Experimental results

Researchers measured MoS2 (layered hexagonal) and found that its elastic constant C11 is 238 GPa.
Researchers measured GaAs (heavily doped p-type, adiabatic, 300 K) and found that its elastic constant C11 is 118.3 GPa.
When TiN (cubic) is measured, the elastic constant C11 is 631 GPa.
Researchers measured Bi (adiabatic, 298 K) and found that its elastic constant C11 is 63.7 GPa.